Measured properties

Q: What extinction coefficient has been measured for ReSi1.75 (at 193.7 nm)?
A: 2.363.

Task: give the experimental result for C (P63/mmc, at 620 nm, graphite, in the basal plane).
Answer: extinction coefficient 1.461

Q: What extinction coefficient has been measured for Ir (at 590.4 nm)?
A: 4.48.

Task: give the experimental result for Ta (at 546.1 nm).
Answer: extinction coefficient 2.3